compound & method & electronic permittivity \\
\hline
CaSO4(H2O)2 (gypsum, optical frequencies, along a) & experiment & 2.31 \\
Ge (amorphous) & experiment & 18.5 \\